Experimental results

Si (neutral-vacancy component only, for Sb) by measurement -> diffusion prefactor D0 0.21 cm²/s
RbF (low neutron dose, for Kr, 571 to 1000 K) by measurement -> diffusion prefactor D0 2.5 cm²/s